| Compound | E_g (eV) |
|---|---|
| Ba₂SnSe₃F₂ | 2.49 |
| Ba₂SnS₅ | 2.38 |